{"formula": "Fe66.0Cr25.5Ni4.8Ti3.7 (Im-3m, polycrystal, α-Fe, bcc, as-cast arc-melted alloy)", "source": "experimental", "unit cell": "a = 2.876 Å"}
{"formula": "LiAlSi2O6(H2O) (bikitaite)", "source": "experimental", "unit cell": "b = 4.962 Å"}
{"formula": "SiMg2 (cubic)", "source": "experimental", "unit cell": "a = 6.403 Å"}
{"formula": "CoSeO3(H2O)2 (cobaltomenite)", "source": "experimental", "unit cell": "a = 6.496 Å, b = 8.809 Å, c = 7.619 Å"}
{"formula": "Nb2AsC (211 MAX phase)", "source": "experimental", "unit cell": "a = 3.31 Å, c = 11.9 Å"}
{"formula": "CrSb2 (loellingite)", "source": "experimental", "unit cell": "b = 6.877 Å"}
{"formula": "OsF6 (cubic, above the -0.4 C transition)", "source": "experimental", "unit cell": "a = 6.23 Å"}
{"formula": "Au8Al3 (hexagonal axes)", "source": "experimental", "unit cell": "a = 7.71 Å, c = 41.9 Å"}
{"formula": "Pb2B2S5 (tetragonal)", "source": "experimental", "unit cell": "a = 9.6 Å"}
{"formula": "Ba3(P3O9)2(H2O)4 (monoclinic)", "source": "experimental", "unit cell": "a = 16.09 Å, b = 8.368 Å, c = 7.717 Å"}
{"formula": "Mg0.999Au0.001 (P63/mmc, hcp (A3), solid solution limit)", "source": "experimental", "unit cell": "a = 3.208 Å, c = 5.208 Å"}
{"formula": "BaSO4 (barite)", "source": "experimental", "unit cell": "a = 8.884 Å, b = 5.457 Å, c = 7.157 Å"}
{"formula": "Dy2Ru2O7 (Fd-3m, pyrochlore)", "source": "experimental", "unit cell": "a = 10.175 Å"}
{"formula": "Pb3(SeO3)Cl4(H2O) (orlandiite)", "source": "experimental", "unit cell": "b = 8.428 Å"}
{"formula": "LiCoSbO4 (Fd-3m, spinel)", "source": "experimental", "unit cell": "a = 8.56 Å"}
{"formula": "ZnS", "source": "experimental", "unit cell": "a = 5.412 Å"}